Experimental results

CaCu3Mn4O12 (Im-3, cubic perovskite-like) | lab-measured | unit cell a = 7.241 Å
AgAlTe2 (I-42d, chalcopyrite, 298 K) | lab-measured | unit cell a = 6.309 Å, c = 11.85 Å
NaHoSe2 (R-3m, NaFeO2 type) | lab-measured | unit cell a = 4.107 Å, c = 20.83 Å
AgPbSbS3 (freieslebenite, monoclinic) | lab-measured | unit cell b = 12.809 Å
MoSi2 (I4/mmm, C11) | lab-measured | unit cell a = 3.2 Å, c = 7.85 Å
Mo2C (P63/mmc, 298 K) | lab-measured | unit cell a = 2.997 Å, c = 4.727 Å
MnMgSi2O6 (kanoite, natural, Mn1.02Mg0.88Fe0.10) | lab-measured | unit cell a = 9.739 Å, b = 8.939 Å, c = 5.26 Å
NiS (R3m, powder, millerite) | lab-measured | unit cell c = 3.151 Å
Hf2Al3 (orthorhombic) | lab-measured | unit cell a = 9.474 Å, b = 13.737 Å, c = 5.501 Å
LaKMn0.85Fe0.15MoO6 (polycrystal, orthorhombic double perovskite, 298 K) | lab-measured | unit cell a = 10.439 Å, b = 9.962 Å, c = 13.057 Å
Ge12Sb2Te15 (trigonal) | lab-measured | unit cell a = 4.237 Å
Ti0.5VNbMoTaW | lab-measured | unit cell a = 3.197 Å
Mo2C (α, ultrathin CVD nanosheet crystal, nm-scale thickness) | lab-measured | unit cell a = 4.77 Å, b = 5.98 Å, c = 5.21 Å
Ga (orthorhombic, 293 K) | lab-measured | unit cell a = 4.519 Å, b = 4.526 Å, c = 7.657 Å
(H3PO4)2(H2O) (P21/a setting) | lab-measured | unit cell a = 7.94 Å, b = 12.94 Å
LaPd2P2 (I4/mmm, powder, ThCr2Si2 type) | lab-measured | unit cell a = 4.188 Å, c = 9.857 Å
AgCuSe (orthorhombic, fivefold superstructure of tetragonal cell) | lab-measured | unit cell b = 20.35 Å
La2Fe14B (tetragonal R2Fe14B) | lab-measured | unit cell a = 8.84 Å, c = 12.37 Å
Sr10(VO4)6Cl2 (apatite) | lab-measured | unit cell a = 10.21 Å, c = 7.3 Å
Mg(NH2)2 (tetragonal, 298 K) | lab-measured | unit cell a = 10.376 Å, c = 20.062 Å
Te (trigonal, A8, 291 K) | lab-measured | unit cell a = 4.456 Å, c = 5.927 Å
CeMg3 (BiF3 type (D03)) | lab-measured | unit cell a = 7.436 Å
Tb2O3 (monoclinic B-type) | lab-measured | unit cell b = 3.566 Å
KHCO3 (P21/a setting, 301 K) | lab-measured | unit cell a = 15.181 Å, b = 5.629 Å, c = 3.713 Å